Measured properties

Measurements on KCl (sylvite, natural crystal, 273 K) yield a thermal conductivity of 7.5 W/(m K).

By experiment, one obtains for Ho (polycrystal, 373.2 K) a thermal conductivity of 17 W/(m K).

Measurements on Te (hexagonal, along c, 300 K) yield a thermal conductivity of 3.9 W/(m K).

Measurements on Mn3O4 (ceramic, bulk density 4.21 g/cm3, 310.9 K) yield a thermal conductivity of 7.23 W/(m K).